{"formula": "NaAlSi2O6 (jadeite, relative density of natural mineral)", "source": "measured", "density [g/cm³]": 3.4}
{"formula": "SrPo (Fm-3m, halite type)", "source": "measured", "density [g/cm³]": 6.3}